Reported measurements

formula	shear modulus (experimental) [GPa]
Al (pure, soft)	27
Mg (resolved on {0001}<11-20> slip system, relaxed and unrelaxed equal)	18.4